Values from experiment

When Ge (along [011]) is measured, the Young's modulus is 138 GPa.